{"formula": "AlAs (300 K)", "source": "experimental", "unit cell": "a = 5.664 Å"}
{"formula": "Fe3Si (Fm-3m, DO_3)", "source": "experimental", "unit cell": "a = 5.64 Å"}
{"formula": "SrSO4 (celestite)", "source": "experimental", "unit cell": "a = 8.38 Å, b = 5.37 Å, c = 6.85 Å"}
{"formula": "LaRu2 (Fd-3m, cubic Laves phase, MgCu2 type)", "source": "experimental", "unit cell": "a = 7.702 Å"}
{"formula": "Al2Dy3 (P42/mnm, Al2Zr3 type)", "source": "experimental", "unit cell": "a = 8.17 Å, c = 7.54 Å"}
{"formula": "ThSe (Fm-3m, rock salt (B1))", "source": "experimental", "unit cell": "a = 5.86 Å"}
{"formula": "MnFe2(PO4)2(OH)2(H2O)8 (laueite)", "source": "experimental", "unit cell": "a = 5.28 Å, b = 10.66 Å, c = 7.14 Å"}
{"formula": "LaNi4.6Al0.4H5", "source": "experimental", "unit cell": "c = 4.207 Å"}